Reported measurements

Experiment gives Ir (fcc, 298 K) a standard entropy of 8.48 cal/(mol K).
Experiments find that CoSO4(H2O)6 (298 K) has a standard entropy of 87.86 cal/(mol K).
Experiment gives CaAl2Si4O12(H2O)2 (wairakite, 298 K) a standard entropy of 95.8 cal/(mol K).
Experiments find that Bi2S3 (bismuthinite, 298 K) has a standard entropy of 47.9 cal/(mol K).
Experiments find that CaMoO4 (powellite, tetragonal, 298 K) has a standard entropy of 29.3 cal/(mol K).
Experiment gives BP (cubic, 298 K) a standard entropy of 6.4 cal/(mol K).
Experiment gives Ca3Si2O7 (rankinite, 298 K) a standard entropy of 50.4 cal/(mol K).
Experiment gives NbC0.500 (P63/mmc, β-Nb2C, excluding vacancy-carbon mixing entropy, 298.15 K) a standard entropy of 7.66 cal/(mol K).
Experiment gives CaAl2Si2O8 (P-1, anorthite, 298.15 K) a standard entropy of 49.1 cal/(mol K).
Experiments find that ZnBr2 (298 K) has a standard entropy of 32.5 cal/(mol K).
Experiment gives Co (face-centered cubic, 298 K) a standard entropy of 7.34 cal/(mol K).
Experiments find that PdS (298 K) has a standard entropy of 13.5 cal/(mol K).
Experiments find that PbF2 (α, 298 K) has a standard entropy of 27 cal/(mol K).
Experiment gives Fe3Si (α, 298 K) a standard entropy of 24.76 cal/(mol K).
Experiments find that Fe0.877S (pyrrhotite, 298 K) has a standard entropy of 14.53 cal/(mol K).
Experiment gives Co3O4 a standard entropy of 27.3 cal/(mol K).